Reported measurements

According to lab measurements, Sn2P2S6 (at 632.8 nm, r11 (r111), unclamped, 298 K) has a Pockels coefficient of 174 pm/V.

According to lab measurements, KH2PO4 (at 546 nm, r41, 298 K) has a Pockels coefficient of 8.77 pm/V.

According to lab measurements, KH2PO4 (at 550 nm, r63, low frequency) has a Pockels coefficient of -10.3 pm/V.

In the laboratory, LiNbO3 (at 633 nm, r33, high frequency (clamped)) shows a Pockels coefficient of 30.8 pm/V.

According to lab measurements, KH2PO4 (at 546 nm, KDP, r41, unclamped) has a Pockels coefficient of 8.77 pm/V.

In the laboratory, LiNbO3 (component not stated; the one relevant to Pockels cells) shows a Pockels coefficient of 30.8 pm/V.

According to lab measurements, Ba5.37Na0.66Nb8.88Ti1.05O30 (tetragonal, r42, 298 K) has a Pockels coefficient of 68 pm/V.

In the laboratory, NH4H2PO4 (at 630 nm, r41, low frequency) shows a Pockels coefficient of 23.4 pm/V.